Mo (Im-3m, bcc, 298 K) by measurement -> unit cell a = 3.15 Å